Bandgap
- tantalum monoboride (TaB): 0 eV
- bismuth orthotantalate (BiTaO4): 2.7 eV
- LaTa3O9: 3.87 eV
- strontium tantalum oxynitride: 2.1 eV